Experiments find that Si (solid solubility limit, approximate, for B) has a solid solubility of 5e+20 per cm³. Experiment gives InP (for Fe, 1213 K) a solid solubility of 2e+18 per cm³. Experiments find that Si (from Arrhenius fit to measured data, for Pt, 1273 K) has a solid solubility of 2.2e+16 per cm³. Experiments find that InAs (for Se, 1073 K) has a solid solubility of 2e+20 per cm³. Experiments find that Si (intrinsic at diffusion temperature, for Ni, 773 K) has a solid solubility of 1.4e+13 per cm³. Experiment gives Ge (maximum, for Pb, 1143 K) a solid solubility of 5.6e+17 per cm³. Experiment gives Si (for Cu, 1373 K) a solid solubility of 8e+17 per cm³. Experiment gives Si (for As, 1323 to 1523 K) a solid solubility of 1.5e+21 per cm³. Experiments find that Si (maximum, for Al, 1373 K) has a solid solubility of 2e+19 per cm³. Experiments find that Si (maximum, for O, 1693 K) has a solid solubility of 3e+18 per cm³. Experiments find that Si (for P, 1173 K) has a solid solubility of 5.5e+20 per cm³. Experiments find that Si (electrically active Pt, from fit to measured diffusion profiles extrapolated to surface, for Pt, 1073 K) has a solid solubility of 2.5e+15 per cm³. Experiments find that Si (for Pt, 1023 K) has a solid solubility of 3.5e+14 per cm³. Experiments find that Si (for P, 1323 to 1523 K) has a solid solubility of 1e+21 per cm³. Experiments find that Si (for Cu, 1373 K) has a solid solubility of 6e+17 per cm³. Experiment gives Ge (maximum, for Be, 1210 K) a solid solubility of 4e+16 per cm³. Experiments find that Si (maximum, for V) has a solid solubility of 5e+15 per cm³. Experiments find that InAs (co-doping, Zn/Se = 3:1, for Zn + Se, 1123 K) has a solid solubility of 3.1e+20 per cm³. Experiment gives Si (maximum, for B) a solid solubility of 4e+20 per cm³. Experiment gives GaAs (approximate, for Er) a solid solubility of 3e+17 per cm³. Experiments find that Si (for Tl, 1173 K) has a solid solubility of 4e+17 per cm³. Experiment gives Si (saturation density of phosphorus, for P, 1173 K) a solid solubility of 5.5e+20 per cm³. Experiments find that SiC (P63mc, 6H, maximum, above 2500 C, for Ta) has a solid solubility of 2e+17 per cm³. Experiment gives InP (plated Cu source, for Cu, 873 K) a solid solubility of 4.5e+15 per cm³. Experiment gives SiC (maximum, doped during sublimation growth, for Cr) a solid solubility of 3e+17 per cm³. Experiment gives SiC (solubility limit, for Au) a solid solubility of 1e+17 per cm³. Experiments find that SiC (P63mc, 4H, for Al) has a solid solubility of 1e+21 per cm³. Experiment gives Si (approximate value, for Sb, 1273 K) a solid solubility of 2e+19 per cm³. Experiment gives SiC (P63mc, 6H, at above 2500 C, for Sc) a solid solubility of 3.2e+17 per cm³. Experiments find that SiC (P63mc, (0001) face, 6H, carbon face, for B, 2498 K) has a solid solubility of 6e+19 per cm³. Experiments find that SiC (P63mc, 6H, at above 2500 C, for Be) has a solid solubility of 8e+20 per cm³. Experiment gives Si (maximum, for Co, 1573 K) a solid solubility of 2.5e+16 per cm³.